composition, source, elastic constant C33 [GPa]
Zr (298 K), experimental, 164.8
BaTiO3 (tetragonal 4mm), experimental, 165
"Zn (hexagonal, 298 K)", experimental, 61.1
"Mg0.8Fe0.2SiO3 (orthorhombic pyroxene, 298 K)", experimental, 210.4
"H2O (P63/mmc, ice Ih, 257 K)", experimental, 15.01
"Al4SiO8 (mullite, rounded value, 298 K)", experimental, 350
"TiB2 (P6/mmm, hexagonal)", experimental, 432
LiNbO3, experimental, 244
"C (polycrystal, graphite, HOPG)", experimental, 33
"CaMoO4 (powellite, 298 K)", experimental, 127
PbTiO3, experimental, 70
Al2O3 (trigonal), experimental, 498
KH2PO4, experimental, 57
CaMoO4, experimental, 126.5
"BN (P63/mmc, hexagonal)", experimental, 32.4
"Ru (P63/mmc, hcp, 300 K)", experimental, 624
LiNbO3 (constant field), experimental, 245
ZnO, experimental, 211
"K2Pt(CN)4Br0.3(H2O)3 (first sound, protonated, tetragonal, 90 K)", experimental, 43.6
"CaCO3 (R-3c, calcite)", experimental, 85.3
"TiO2 (P42/mnm, rutile, adiabatic, 298 K)", experimental, 484
"LiNbO3 (trigonal, 298 K)", experimental, 242
"K2SO4 (orthorhombic, 293 K)", experimental, 55.23
"BN (P63/mmc, hexagonal, pyrolytic)", experimental, 18.7
"SiO2 (α-quartz, isothermal, constant electric field, 298 K)", experimental, 105.55
"Si (literature standard; sample axes, axes 1 and 2 not cube axes)", experimental, 165.7
LiTaO3 (298 K), experimental, 275
"ZrSiO4 (I41/amd, zircon)", experimental, 489.6
"Tb (P63/mmc, α, close-packed hexagonal, 300 K)", experimental, 74.39
Zn, experimental, 62.3
"Zr (P63/mmc, α, 73 K)", experimental, 171.6
"Mg2SiO4 (wadsleyite (β), 298 K)", experimental, 273